Values from experiment

## Co(NH4)2(SO4)2(H2O)6 (at 589 nm, monoclinic, greatest principal value)
Experimental results
refractive index: 1.5

## SiO2 (at 589 nm, low tridymite, mean refractive index over directions)
Experimental results
refractive index: 1.5